Values from experiment

Task: give the experimental result for HgBa2Ca4Cu5O13.
Answer: superconducting temperature 110 K

Task: give the experimental result for Cu40Zr60 (amorphous).
Answer: superconducting temperature 1.69 K

Task: give the experimental result for Bi2Sr2CaCu2O8 (ceramic).
Answer: superconducting temperature 76 K

Q: What superconducting temperature has been measured for Be (hexagonal)?
A: 0.026 K.

Q: What superconducting temperature has been measured for Rb3C60 (Fm-3m, fcc, cryolite structure)?
A: 29.4 K.

Task: give the experimental result for HgBa2Ca2Cu3O8 (Hg-1223, with excess oxygen delta).
Answer: superconducting temperature 134 K

Task: give the experimental result for Th (fcc).
Answer: superconducting temperature 1.4 K

Q: What superconducting temperature has been measured for V3Sn (Pm-3n, A15)?
A: 5 K.

Task: give the experimental result for Ti0.18Zr0.82 (P63/mmc, A3).
Answer: superconducting temperature 1.03 K

Task: give the experimental result for HgBa2Ca2Cu3O8.18 (Hg-1223).
Answer: superconducting temperature 135 K

Q: What superconducting temperature has been measured for HfOs2 (P63/mmc, C-14)?
A: 2.7 K.

Task: give the experimental result for Nb3Ga.
Answer: superconducting temperature 20.2 K

Q: What superconducting temperature has been measured for YBa2Cu3O7 (film, 1 um textured polycrystalline film on (100) YSZ, transition width 3 K)?
A: 90 K.

Q: What superconducting temperature has been measured for Nb5Mo35Re15Ru35Rh10 (P63/mmc, hcp)?
A: 7.54 K.

Q: What superconducting temperature has been measured for Rh3Y?
A: 1.07 K.

Task: give the experimental result for Tl0.46Bi0.46Mo6S7.5 (upper end of transition, lower end 5.95 K).
Answer: superconducting temperature 6.41 K